Experimental results

| composition | bond length [Å], measured |
|---|---|
| Tl2Mo6Se6 (P63/m, Tl2Mo6Se6 type, shortest of the cation-chalcogen distances, for Tl-Se) | 3.394 |
| Ba (Im-3m, bcc, for Ba-Ba, 300 K) | 4.34 |
| NaCu3Ru4O12 (for Ru-O) | 1.96 |
| KMg3AlSi3O10(OH)2 (phlogopite, mean, 6-coordinated K, for K-O) | 2.987 |
| NaV2O5 (V2-O3 bond, for V-O) | 1.69 |
| YBa2Cu3O7 (Pmmm, Cu(1)-O(4), chain copper to apical oxygen, for Cu-O) | 1.82 |
| Tl2Ba2CaCu2O8 (equatorial Cu-O, for Cu-O) | 1.932 |
| Fe83B17 (amorphous, first peak of magnetic radial distribution function, low temperature, for Fe-Fe) | 2.58 |